## Ru
Measured results
bulk modulus: 320 GPa